Values from experiment

| composition | unit cell, experimental |
|---|---|
| Na2Te (Fm-3m, fluorite) | a = 7.31 Å |
| Ga0.6Bi1.8Fe0.6SbO7 (Fd-3m, pyrochlore) | a = 10.42 Å |
| YbAlB4 (α) | a = 5.92 Å, b = 11.47 Å, c = 3.51 Å |
| EuAl1.6YbSi2.4O1.6N5.4 (hexagonal) | a = 6.05 Å, c = 9.8 Å |